According to lab measurements, Si ((100) face, n-type Si, polycrystalline silicide, with MoSi2) has a Schottky barrier for electrons of 0.64 eV.
In the laboratory, GaAs ((110) face, in situ cleaved, n-type, with Al) shows a Schottky barrier for electrons of 0.62 eV.